Measured properties

| formula | resistivity [μΩ cm], experimental |
|---|---|
| Ag (fcc) | 1.588 |
| Cu (160 K) | 0.775 |